Reported measurements

Mn2Sb2O7 (pyrochlore, relative to SnO2 (121Sn source), for Sb, 4.2 K) by measurement -> isomer shift 0 mm/s
SrFe9Cr3O19 (2b site, relative to Rh, paramagnetic, for Fe, 800 K) by measurement -> isomer shift -0.15 mm/s
LaCoO3 (vs potassium ferrocyanide; approximate peak position; dilute 57Co-doped source, high-spin Fe3+ peak, for Fe, 298 K) by measurement -> isomer shift 0.4 mm/s
Fe0.05Ta0.95S2 (powder, 1T, relative to metallic Fe, for Fe, 298 K) by measurement -> isomer shift 0.56 mm/s
SnF2 (monoclinic, against alpha-Sn, for Sn, 80 K) by measurement -> isomer shift 1.6 mm/s
ZnFeF5(H2O)7 (Fe3+ in FeF5(OH2) octahedra, relative to metallic iron at RT, for Fe, 293 K) by measurement -> isomer shift 0.41 mm/s
FeI2 (relative to stainless steel, second-order Doppler shift included, for Fe) by measurement -> isomer shift 1.1 mm/s
CoFeF5(H2O)2 (Fe3+ site, relative to metallic iron at RT, for Fe, 297 K) by measurement -> isomer shift 0.43 mm/s
FeN0.111 (Fm-3m, austenite, vs alpha-Fe at room temperature; Fe with one nearest N and N in second shell (ordered-model fit), for Fe) by measurement -> isomer shift 0.11 mm/s
Eu2SiO4 (151Eu, Eu2+, against Eu2O3, for Eu, 298 K) by measurement -> isomer shift -12 mm/s
Fe3C (Pnma, cementite (θ), against α-Fe; synthesized, for Fe, 298 K) by measurement -> isomer shift 0.18 mm/s
FeSO4(H2O)7 (relative to Fe metal, for Fe) by measurement -> isomer shift 1.3 mm/s
CePt2 (99 keV transition, relative to Pt metal, for Pt, 4.2 K) by measurement -> isomer shift -1.3 mm/s
TeI (polycrystal, α, bridging iodine site, relative to ZnTe, for I, 4.2 K) by measurement -> isomer shift 0.11 mm/s
Fe3Al0.5Si0.5 (relative to alpha-Fe; Fe with 8 Fe nearest neighbours (B site), for Fe, 298 K) by measurement -> isomer shift 0.06 mm/s
Sr2FeO3.7 (Fe(IV), relative to iron metal, for Fe, 298 K) by measurement -> isomer shift -0.03 mm/s
FeOOH (β, against bcc Fe, for Fe, 300 K) by measurement -> isomer shift 0.39 mm/s
Te(OH)6 (against 125I/Cu, for Te, 78 K) by measurement -> isomer shift -1.1 mm/s
Y (dilute 197Au impurity in the host lattice, against metallic gold, for Au) by measurement -> isomer shift 7.6 mm/s
Fe2O3 (powder, haematite, against alpha-Fe; minority phase in mixture, for Fe, 295 K) by measurement -> isomer shift 0.39 mm/s
FeOOH (powder, goethite, against metallic iron; natural, in sedimentary rock, possibly Al/Ti substituted, for Fe, 78 K) by measurement -> isomer shift 0.48 mm/s
Li0.5Mg0.08Cr1.25Fe1.197O4 (ceramic, spinel, against alpha-Fe, octahedral B site, for Fe, 77 K) by measurement -> isomer shift 0.44 mm/s
CaFe3Si2O8(OH) (ilvaite, relative to iron metal; Fe(II) on A site, for Fe, 190 K) by measurement -> isomer shift 0.86 mm/s
Fe(Fe(CN)6) (high-spin Fe3+ site, relative to Fe metal, for Fe, 77 K) by measurement -> isomer shift 0.5 mm/s
Fe2.82O4 (spinel, relative to iron, octahedral B-site Fe3+, for Fe, 298 K) by measurement -> isomer shift 0.39 mm/s
Fe4N (face-centre Fe_B site, relative to iron metal, for Fe, 298 K) by measurement -> isomer shift 0.28 mm/s
YbMn4Al8 (against TmAl2, 170Yb, for Yb, 4.1 K) by measurement -> isomer shift -0.2 mm/s
Al3Mg1.9Fe0.2AlSi5O18 (cordierite, relative to Fe; octahedral Fe2+, for Fe, 298 K) by measurement -> isomer shift 1.2 mm/s
Eu0.4Gd0.6FeO3 (against alpha-Fe, for Fe, 298 K) by measurement -> isomer shift 0.35 mm/s
EuAl4 (153Eu 97-keV transition, relative to Eu2O3, for Eu, 4.2 K) by measurement -> isomer shift 13 mm/s
Zn0.95Fe0.05S (P63mc, wurtzite, against metallic Fe; tetrahedral Fe2+, both components, for Fe, 298 K) by measurement -> isomer shift 0.69 mm/s
Fe (centre shift relative to sodium nitroprusside, for Fe) by measurement -> isomer shift 0.26 mm/s